Laboratory data

formula	pressure derivative of the bulk modulus (lab-measured)
N2 (cubic δ, high-pressure phase, extrapolated to zero pressure)	3.93
MgO (isothermal, Murnaghan fit to 94.1 GPa)	4.7
CaF2	5.07
BaSe	6.6
Cd (P63/mmc, polycrystal, hcp, isothermal, third-order Birch-Murnaghan fit, 300 K)	6.4
Rb (isothermal, 298 K)	3.23
Al2O3 (R-3c, α-Al2O3, adiabatic modulus, Hill average, 298 K)	4.37
Sc (α)	2
Fe3N1.08 (ε)	5.7
LuLiF4 (I41/a, tetragonal I4_1/a, Birch-Murnaghan fit to experimental P-V data)	5.59
MgO (Fm-3m, rock salt, isothermal, from single-crystal elastic constants, 300 K)	4.5
ThSb	5
Ca3Al2Si3O12 (powder, grossular, isothermal, bulk modulus fixed from Brillouin data)	6.1
GaN (P63mc, wurtzite)	4.3
Al2O3 (ceramic, isothermal, reduced from shock compression)	3.94
Mg10Si3O14(OH)4 (superhydrous B)	5.1
Be (Rydberg-Vinet fit, updated ruby pressure scale, 300 K)	3.29
C70 (fcc C70 fullerite)	16
ZnTe (F-43m, powder, zinc blende, 298 K)	3.6
NaCl (298 K)	3.9
NaF	4.7
LiF (isothermal)	3.5
RbF (Fm-3m, NaCl structure)	5.09
KCl0.923Br0.077 (Fm-3m, rock salt, isothermal bulk modulus, 298 K)	5.4